Cr2B5 is a metal (E_g = 0 eV). Ru7B3 has a band gap of 0 eV. It is a metal.